composition & method & unit cell \\
\hline
V3Te4 (Cr3S4 type, body-centred I2/m cell) & experiment & a = 6.736 Å, b = 3.754 Å, c = 12.521 Å \\